Experimental results

When Pt (ideally pure element, intrinsic part, 150 K) is measured, the resistivity is 4.78 μΩ cm.

When Cu0.683Ni0.317 (polycrystal, 273 K) is measured, the resistivity is 36.67 μΩ cm.

Researchers measured Re (2600 K) and found that its resistivity is 110 μΩ cm.

When W (conductivity, cold-worked, 293 K) is measured, the resistivity is 5.52 μΩ cm.

Researchers measured Be (P63/mmc, hcp, along c, 293 K) and found that its resistivity is 4.3 μΩ cm.

Researchers measured Pb (293.2 K) and found that its resistivity is 21.4 μΩ cm.

Researchers measured UCu5 (295 K) and found that its resistivity is 268 μΩ cm.

When Be (total resistivity, 99.9+% pure, along c, 200 K) is measured, the resistivity is 1.48 μΩ cm.